Experimental results

composition, source, unit cell
"Fe0.505Ti0.495 (Pm-3m, powder, CsCl type, Fe-rich limit of single-phase range, composition approximate, 293 K)", measured, a = 2.974 Å
"La0.66Sr0.33MnO3 (film, pseudocubic perovskite, in-plane, 500 A epitaxial film under tensile strain on BaTiO3(001), pseudocubic cell, 298 K)", measured, a = 3.942 Å
AmPO4 (monoclinic), measured, "a = 6.73 Å, b = 6.93 Å, c = 6.41 Å"
Na4Mn14O27(H2O)21 (buserite), measured, "a = 17.5 Å, b = 30.7 Å, c = 10.2 Å"
"Zn0.97Cr0.02Co0.01O (P63mc, film, wurtzite, nominal dopant content)", measured, "a = 3.25 Å, c = 5.2 Å"
"BaSb0.0016Ti0.8Co0.2O3 (ceramic, hexagonal, oxygen-deficient, O3-delta with delta unspecified; minor Ba2TiO4 present)", measured, "a = 5.712 Å, c = 13.982 Å"
"BaCdSb2 (I4/mmm, SrZnBi2 type)", measured, "a = 4.558 Å, c = 24.16 Å"
"BaTm0.5Nb0.5O3 (perovskite, cubic or pseudocubic cell)", measured, a = 4.201 Å
SrIr0.5Ru0.5O3 (orthorhombic), measured, "a = 5.58 Å, b = 5.55 Å, c = 7.84 Å"
"Ce0.77Sm0.23O1.885 (Fm-3m, powder, fluorite)", measured, a = 5.433 Å
VO(H2PO4)2 (P4/ncc), measured, "a = 8.953 Å, c = 7.965 Å"
KUO3 (cubic perovskite), measured, a = 4.29 Å
TlAsS2 (lorandite), measured, "a = 12.28 Å, b = 11.3 Å, c = 6.1 Å"
"Ca12Al14O32(OH)2 (I-43d, mayenite)", measured, a = 11.98 Å
CaAlSiN3 (orthorhombic), measured, c = 5.063 Å
"F (Pm-3n, β, low-temperature solid)", measured, a = 6.67 Å
LiAlSi2O6 (α-spodumene), measured, "a = 9.45 Å, b = 8.39 Å, c = 5.215 Å"
BaMnF4 (orthorhombic), measured, a = 4.22 Å
"LaNi4Mn (P6/mmm, powder, CaCu5 type, nominal composition)", measured, "a = 5.089 Å, c = 4.082 Å"
"VO2 (P42/mnm, rutile R, high-temperature phase)", measured, "a = 4.55 Å, c = 2.86 Å"
"Fe0.2Cu0.8 (powder, fcc, ball-milled supersaturated solid solution, nanocrystalline)", measured, a = 3.639 Å
"Ni (cF4, 298 K)", measured, a = 3.524 Å
NH4Ti2B(PO4)4(H2O) (tetragonal), measured, "a = 6.311 Å, c = 16.365 Å"
"SrFe4As12 (Im-3, filled skutterudite)", measured, a = 8.351 Å
"Mo3Si (Pm-3n, A15)", measured, a = 4.89 Å
"Pb3Bi2S6 (lillianite, orthorhombic, natural mineral)", measured, a = 13.567 Å
"Cd3Al2Ge3O12 (Ia-3d, garnet)", measured, a = 12.08 Å
Ti0.240Co0.242Ga0.518 (298 K), measured, a = 11.89 Å
Li2CoSiO4 (orthorhombic Pmn21), measured, "a = 6.256 Å, b = 5.358 Å, c = 4.936 Å"
"Fe(OH)1.5Cl0.5 (P-3m1, C6 type)", measured, "a = 3.32 Å, c = 5.52 Å"
In(CN)3 (cubic), measured, a = 5.627 Å
"MnN3OH (R-3m, C19 (CdCl2 type))", measured, "a = 3.37 Å, c = 21.3 Å"